MgFe2O4 (spinel, some Mg on A sites, 0 K) | measured | saturation moment per atom 0.157 μB
GdCo3.55 (amorphous, film, low-temperature saturation value M(0)) | measured | saturation moment per atom 0.266 μB
Li0.5Fe2Cr0.5O4 (spinel, 0 K) | measured | saturation moment per atom 0.214 μB
Fe5Ge3 (P63/mmc, B8_2, 0 K) | measured | saturation moment per atom 1 μB